Reported measurements

By experiment, one obtains for NbN0.80 (P-6m2, WC type, may be stabilised by impurities such as oxygen) a unit cell of a = 2.95 Å, c = 2.772 Å.

Measurements on Tl (Im-3m, bcc, high-temperature phase, stable above 507 K) yield a unit cell of a = 3.882 Å.

By experiment, one obtains for Pu (I4/mmm, δ', 750 K) a unit cell of a = 3.339 Å, c = 4.446 Å.

Measurements on ZrSiO4 (I41/amd, zircon) yield a unit cell of a = 6.59 Å, c = 5.99 Å.

Measurements on Y4Ga4O12 (Ia-3d, garnet) yield a unit cell of a = 12.3 Å.

By experiment, one obtains for TbRu3B2 (P6/mmm, hexagonal CeCo3B2 type) a unit cell of a = 5.485 Å.

Measurements on NiAsS (gersdorffite, natural mineral, pyrite-type pattern) yield a unit cell of a = 5.68 Å.

Measurements on K4Si4Te10 (orthorhombic) yield a unit cell of a = 21.258 Å, b = 12.005 Å, c = 10.608 Å.

Measurements on UAs2 (P4/nmm, powder, Cu2Sb type (C38)) yield a unit cell of a = 3.954 Å, c = 8.116 Å.

By experiment, one obtains for P (oC8) a unit cell of a = 3.32 Å.

Measurements on Ga (A11) yield a unit cell of a = 4.517 Å, b = 4.511 Å, c = 7.644 Å.

Measurements on (NH4)2LiBi(NO2)6 (J2_1 or related cubic structure) yield a unit cell of a = 10.65 Å.

Measurements on Na (P63/mmc, α, hexagonal, low-temperature phase) yield a unit cell of a = 3.767 Å, c = 6.154 Å.

By experiment, one obtains for BaNa0.5Re0.5O3 (perovskite, doubled cubic or pseudocubic cell, 8 ABX3 formulas) a unit cell of a = 8.296 Å.

Measurements on TiCr2 (P63/mmc, MgNi2 type (C36)) yield a unit cell of a = 4.932 Å, c = 16.01 Å.

By experiment, one obtains for CeGaSb2 (tetragonal) a unit cell of a = 4.371 Å, c = 45.07 Å.

Measurements on Cu0.2Mg0.8Al2O4 (Fd-3m, powder, spinel) yield a unit cell of a = 8.082 Å.

Measurements on Ca(Yb0.5Nb0.5)O3 (monoclinic) yield a unit cell of a = 4.01 Å, b = 4 Å, c = 4.01 Å.

Measurements on Fe2N (L'3, orthorhombic) yield a unit cell of a = 4.83 Å, b = 5.523 Å, c = 4.425 Å.

Measurements on KSbF3Cl yield a unit cell of a = 8.117 Å, b = 14.755 Å, c = 8.012 Å.

By experiment, one obtains for Sr(Ni0.5Mo0.5)O3 (perovskite type, tetragonal) a unit cell of a = 3.924 Å, c = 3.947 Å.

By experiment, one obtains for Sr(Mg0.5Re0.5)O3 (perovskite type, tetragonal) a unit cell of a = 7.88 Å, c = 7.94 Å.

Measurements on USn0.8Ni4.2 yield a unit cell of a = 6.941 Å.

Measurements on LiB(CN)4 (cubic) yield a unit cell of a = 5.481 Å.